Reported measurements

UO2 (theoretical density, 298 K) | lab-measured | density 11000 kg/m³
Ag (film, electrodeposited coating) | lab-measured | density 10500 kg/m³